Measured properties

composition	density (experimental) [g/cm³]
Cd(OH)2 (given as specific gravity)	4.79